| Crystal | Band gap (eV) |
|---|---|
| Li2BaSiSe4 | 2.47 |
| LiSn | 0 |